| formula | diffusion prefactor D0 [cm²/s], measured |
|---|---|
| Ba (for H, 473 to 893 K) | 0.004 |